Measured properties

Experiment gives LuBa2Cu3O7 (orthorhombic 1-2-3, zero resistance) a superconducting temperature of 88 K. Experiment gives NbN (approximate) a superconducting temperature of 16 K. Experiment gives N0.988Nb (Fm-3m, B1) a superconducting temperature of 17 K. Experiments find that Nb0.3Mo0.7 (Im-3m, bcc) has a superconducting temperature of 0.016 K. Experiment gives Bi4Rh (γ, hexagonal) a superconducting temperature of 2.7 K. Experiments find that Nb0.96Rh1.04 (tetragonal) has a superconducting temperature of 3.8 K. Experiment gives La1.88Ba0.12CuO4 a superconducting temperature of 5 K. Experiments find that Pb (film, 185 Å getter-sputtered film, deposited at -195 C) has a superconducting temperature of 7.3 K. Experiments find that GeIrLa (LaPtSi type, tI12) has a superconducting temperature of 1.6 K. Experiments find that CMo0.5Ta0.5 has a superconducting temperature of 7.7 K. Experiment gives La1.85Sr0.15CuO4 (slightly oxygen-deficient, O content 4-y; varies a few K with sample homogeneity) a superconducting temperature of 35 K. Experiments find that La (approximate value) has a superconducting temperature of 6 K. Experiment gives Tl2Ca2Ba2Cu3O10 (slightly oxygen deficient) a superconducting temperature of 125 K. Experiments find that B4Rh4Tm (B4LuRh4 type (oC108)) has a superconducting temperature of 5.4 K. Experiments find that W2C has a superconducting temperature of 2.7 K. Experiments find that DyBaSrCu3O6.9 has a superconducting temperature of 74 K.